Measured properties

composition, source, Grüneisen parameter
MgO (673 K), experimental, 1.386
Mo, experimental, 1.7
PbS (galena), experimental, 1.94
"ZnO (P63mc, wurtzite, 293 K)", experimental, 0.806
"AlPO4 (α-quartz type, 298 K)", experimental, 0.608
"H2 (P63/mmc, hcp, 75% ortho-H2, lattice, 4.2 K)", experimental, 2.1
"KI (lattice part, limit T near 0 K, as -dlnTheta0/dlnV)", experimental, 0.28
KCl (85 K), experimental, 1.39
"NaCl (Fm-3m, NaCl structure, thermodynamic, low temperature)", experimental, 0.9
"InBi (P4/nmm, B10 tetragonal, approximate value, 298 K)", experimental, 0.6
"Au (from measured expansion, compressibility, heat capacity, 298 K)", experimental, 3.03
"KCl (Fm-3m, rock salt, 295 K)", experimental, 1.4
Na (bcc), experimental, 1.25
NaCl, experimental, 1.6
Mn2SiO4 (500 K), experimental, 1.08
"C (hexagonal graphite, in the basal plane, 273 K)", experimental, -1
"MgO (thermodynamic, from αK_T/ρC_V)", experimental, 1.39
Zr (listed as bcc but hcp at room temperature), experimental, 0.96
"W (derived from expansion, compressibility and heat capacity)", experimental, 1.62
AgBr (298 K), experimental, 2.05
"KCl (from thermal expansion, compressibility and heat capacity)", experimental, 1.46
"LiBr (Fm-3m, rock salt, 295 K)", experimental, 1.82
Cr (bcc), experimental, 1.5
"GeO2 (amorphous, thermal, low-temperature limit, extrapolated to 0 K, 0 K)", experimental, -1.3